Laboratory data

As measured, NpPt3 (P63/mmc, TiNi3 type, for Np) is found to have an effective paramagnetic moment of 2.95 μB.
As measured, Cs2OsCl6 (for Os, 300 K) is found to have an effective paramagnetic moment of 1.67 μB.